formula & method & standard entropy [J/(mol K)] \\
\hline
Pr2O3 (298 K) & experiment & 159 \\
Fe3C (Pnma, cementite) & experiment & 108 \\
Ag2S (298.15 K) & experiment & 144 \\
La (298.15 K) & experiment & 56 \\
Sr (298 K) & experiment & 54 \\
P (P4 molecular solid, 298 K) & experiment & 41 \\
LiF (Fm-3m, NaCl type, 298 K) & experiment & 36 \\
SiO2 (cristobalite, 298 K) & experiment & 43 \\
Mo2C (orthorhombic, 298 K) & experiment & 66 \\
CaC2 (tetragonal, 298 K) & experiment & 70 \\
S (α, orthorhombic, 298.15 K) & experiment & 32 \\
CdO (298 K) & experiment & 55 \\
NH4N3 (solid, 298 K) & experiment & 113 \\
Fe3O4 (298.15 K) & experiment & 146 \\
U3O7 (α, sample contained UO2 impurity, corrected, 298.15 K) & experiment & 246 \\
BaSeO4 & experiment & 176 \\
I2 (298.15 K) & experiment & 116 \\
Zn3(PO4)2 (298 K) & experiment & 237 \\
Ga2O3 (298 K) & experiment & 85 \\
Ti (α, 298 K) & experiment & 30 \\